Measured properties

| formula | optical gap [eV], measured |
|---|---|
| BaSi2 (film, evaporated film on Si(100), photoresponse onset) | 1.28 |
| Sb2S3 (bulk sample, (αhν)^1/2 extrapolation) | 1.73 |
| KBiO3(H2O)1.45 (indirect transition fit, diffuse reflectance) | 1.9 |
| CuInSe2 (polycrystal, approximate value) | 0.9 |
| SnO2 (approximate, commonly observed experimental value) | 3.9 |
| SrCu2O2 (tetragonal, direct, approximate) | 3.3 |
| Cd0.55Mn0.45Te (low-energy cut-off of photoconductivity, p-type, photoconductivity, 298 K) | 2.09 |
| Fe2O3 (R-3c, film, hematite, direct transition assumed, CVD film grown 14 cm from precursor, Tauc plot) | 2.21 |
| ZnO (film, hexagonal, Tauc plot, direct, on quartz, optical transmission absorption edge) | 3.22 |
| CuIn0.87Al0.13Se2 (film, absorber layer in photovoltaic device) | 1.15 |
| SiC (6H, indirect, lowest fitted absorption edge, excitons and phonons neglected, optical absorption) | 3.0 |
| Mg3Bi2 (amorphous, film, possibly lowered by composition fluctuations, optical measurements) | 0.15 |
| ZnTe (film, SILAR-grown, nanocrystalline, 75 nm thick, slightly Zn-rich) | 2.75 |
| CdS (film, chemical bath deposited on PET) | 2.31 |
| Cs2Cd3Te4 (undoped, allowed direct transition, optical absorption) | 2.45 |
| CuI (film, direct, spray-deposited film 98 nm thick, optical transmittance) | 2.7 |
| SnO2 (film, undoped) | 3.97 |
| CdTe (bulk) | 1.45 |
| CeFe4P12 (filled skutterudite, optical) | 0.23 |
| C (Fd-3m, diamond, type II, onset of absorption edge, optical absorption, 80 K) | 5.4 |
| NaCl | 8.75 |
| GaAs (amorphous, film, Tauc gap, annealed, 298 K) | 0.61 |
| SnS (indirect, E parallel to b, along b, 300 K) | 1.09 |
| WO3 (amorphous, film, CVD, annealed at 400 C, indirect allowed extrapolation, spectroscopic ellipsometry) | 3.07 |
| As10Ge30S60 (amorphous, film, as-deposited, normal-incidence evaporation, Tauc plot) | 2.15 |
| GaN (P63mc, wurtzite, 300 K) | 3.34 |